{"formula": "MgSiO3 (298.15 K)", "source": "measured", "heat capacity [cal/(mol K)]": 19.45}